Laboratory data

[lab-measured] Ca3Fe2(SiO4)3 (at 589 nm, garnet (andradite)): refractive index = 1.88
[lab-measured] SbSI (at 633 nm, II (ferroelectric), along b, 285 K): refractive index = 3.57
[lab-measured] Mg2Al2(CO3)4(OH)2(H2O)15 (at 589 nm, indigirite, along c): refractive index = 1.502
[lab-measured] ZnS (F-43m, at 2000 nm, sphalerite): refractive index = 2.2633
[lab-measured] SiO2 (amorphous, at 589 nm, fused quartz, 293 K): refractive index = 1.46
[lab-measured] LiYF4 (I41/a, approximate, about 2% Nd-doped, along c): refractive index = 1.48
[lab-measured] LiF (at 1500 nm, 296.75 K): refractive index = 1.3832
[lab-measured] CsI (at 361 nm): refractive index = 1.8823